Reported measurements

According to lab measurements, TaBr5 (powder, orthorhombic) has a unit cell of b = 12.92 Å.
According to lab measurements, Pb(Ni0.3333Sb0.6667)0.05(Zr0.52Ti0.48)0.95O3 (powder, tetragonal perovskite, calcined powder, coexisting rhombohedral phase) has a unit cell of a = 4.038 Å, c = 4.107 Å.
According to lab measurements, Al has a unit cell of a = 4.046 Å.
According to lab measurements, Y6FeGe2S14 (hexagonal) has a unit cell of c = 5.79 Å.
According to lab measurements, Cu25.45In8.51Ga15.43Se50.61 (I-42d, film, chalcopyrite, annealed under Se vapour) has a unit cell of a = 5.671 Å, c = 11.237 Å.
In the laboratory, CdAl2S4 (Fd-3m, spinel, metastable high-pressure phase) shows a unit cell of a = 10.24 Å.
According to lab measurements, CoO2 (hexagonal) has a unit cell of a = 2.822 Å, c = 12.879 Å.
According to lab measurements, Ca9Mg(PO4)6F2 (apatite) has a unit cell of a = 9.355 Å, c = 6.867 Å.
According to lab measurements, La10S14O (I41/acd, β) has a unit cell of a = 15.36 Å, c = 20.41 Å.
In the laboratory, Al2Th (P6/mmm, powder, AlB2 type) shows a unit cell of a = 4.393 Å, c = 4.164 Å.
In the laboratory, GdCo2B2 (I4/mmm, 298 K) shows a unit cell of c = 9.541 Å.
In the laboratory, Cu2Mg (Fd-3m, Cu2Mg type) shows a unit cell of a = 7.02 Å.
In the laboratory, ThPb3 (Pm-3m, L1_2) shows a unit cell of a = 4.853 Å.
In the laboratory, CuCd2InSe4 (F-43m, sphalerite) shows a unit cell of a = 5.93 Å.
In the laboratory, Bi2MoO6 (γ, koechlinite) shows a unit cell of a = 5.5 Å.
In the laboratory, CuEr5Pb3Se11 (orthorhombic) shows a unit cell of a = 4.071 Å.